SiO2 (β2 tridymite, mean from room temperature, includes phase transitions, 298 to 1273 K) | measured | linear thermal expansion coefficient 10.45 10⁻⁶/K
Al (99.98% purity, 293 to 373 K) | measured | linear thermal expansion coefficient 23.6 10⁻⁶/K
ZnSe (F-43m, zincblende) | measured | linear thermal expansion coefficient 7.55 10⁻⁶/K
MgO (ceramic, 93.3% dense, 298 to 1873 K) | measured | linear thermal expansion coefficient 16 10⁻⁶/K
Al (273 to 373 K) | measured | linear thermal expansion coefficient 22.2 10⁻⁶/K
Nb (100 K) | measured | linear thermal expansion coefficient 4.84 10⁻⁶/K
Al3.92Cr0.50Si1.58O9.79 (mullite, about 10 wt% Cr2O3, along b, 573 to 1273 K) | measured | linear thermal expansion coefficient 6.2 10⁻⁶/K
W (Im-3m, bcc, 273 to 1273 K) | measured | linear thermal expansion coefficient 4.98 10⁻⁶/K
CaTiO3 (orthorhombic perovskite, average over axes, 293 K) | measured | linear thermal expansion coefficient 11 10⁻⁶/K
Zr (relative to length at 0 C, in the basal plane) | measured | linear thermal expansion coefficient 5.145 10⁻⁶/K
Ti (573 K) | measured | linear thermal expansion coefficient 10.4 10⁻⁶/K
ThSiO4 (β, monoclinic, along c, 873 K) | measured | linear thermal expansion coefficient 3.9 10⁻⁶/K
(NH4)2FeCl5(H2O) (along b, 298 K) | measured | linear thermal expansion coefficient 8 10⁻⁶/K
Ir (fcc, 293 to 373 K) | measured | linear thermal expansion coefficient 6.5 10⁻⁶/K
Co (Fm-3m, polycrystal, β (fcc), β-phase retained at room temperature, 500 K) | measured | linear thermal expansion coefficient 13.4 10⁻⁶/K
Pt (mean from room temperature to an upper limit within 100-390 C) | measured | linear thermal expansion coefficient 9 10⁻⁶/K